Reported measurements

Researchers measured MgCl2 (298.15 K) and found that its heat capacity is 71 J/(mol K).